Values from experiment

[lab-measured] MgO (bulk): unit cell = a = 4.213 Å
[lab-measured] NiAs (P63/mmc, NiAs type): unit cell = a = 3.6 Å, c = 5.01 Å
[lab-measured] AlN: unit cell = a = 3.11 Å
[lab-measured] TbTiO3 (orthorhombic perovskite): unit cell = a = 5.388 Å, b = 5.648 Å, c = 7.676 Å
[lab-measured] Ni0.65Ge0.35 (P63/mmc, NiAs type): unit cell = a = 3.955 Å, c = 5.047 Å
[lab-measured] PbMoO4 (wulfenite): unit cell = a = 5.412 Å, c = 12.103 Å
[lab-measured] CsZnLaTe3 (orthorhombic, 153 K): unit cell = a = 4.536 Å, b = 16.62 Å, c = 12.085 Å
[lab-measured] Pu (Im-3m, ε, 773 K): unit cell = a = 3.638 Å
[lab-measured] NdCl3(H2O)6 (298 K): unit cell = a = 9.761 Å
[lab-measured] NiAs2 (marcasite, 298 K): unit cell = a = 4.759 Å
[lab-measured] NaGaBr4 (orthorhombic): unit cell = a = 14.044 Å, b = 7.452 Å, c = 7.449 Å
[lab-measured] SrLaFeO4 (I4/mmm, K2NiF4 type): unit cell = a = 3.86 Å, c = 12.69 Å
[lab-measured] FeSbS (arsenopyrite type, 298 K): unit cell = a = 6.02 Å, b = 5.93 Å, c = 6.02 Å
[lab-measured] Bi2MoO6 (koechlinite): unit cell = a = 5.482 Å, b = 16.199 Å, c = 5.509 Å
[lab-measured] UAlNi (P-62m, Fe2P type): unit cell = a = 6.733 Å
[lab-measured] Ho2Cu2O5 (powder): unit cell = a = 10.813 Å, b = 12.448 Å, c = 3.497 Å
[lab-measured] Ca2(NH4)2P6O18(H2O)6: unit cell = a = 12.821 Å, b = 12.537 Å, c = 7.029 Å
[lab-measured] BaThF6 (LaF3 type): unit cell = a = 7.419 Å, c = 7.516 Å
[lab-measured] CdSiP2: unit cell = a = 5.678 Å
[lab-measured] Mn0.89Cu0.11CoGe (P63/mmc, polycrystal, hexagonal Ni2In type, melt-spun ribbon, annealed 800 C 1 h, 298 K): unit cell = a = 4.08 Å, c = 5.327 Å
[lab-measured] Ca5Ga2N4 (orthorhombic): unit cell = a = 4.873 Å, b = 11.105 Å, c = 14.217 Å
[lab-measured] PuB6 (cubic): unit cell = a = 4.12 Å
[lab-measured] Cr5S6 (trigonal): unit cell = a = 5.982 Å, c = 11.509 Å
[lab-measured] Rb4Si2S6 (monoclinic): unit cell = a = 13.23 Å, b = 6.864 Å, c = 9.53 Å